compound & method & Knoop hardness [kgf/mm²] \\
\hline
CaF2 (fluorite) & experiment & 150 \\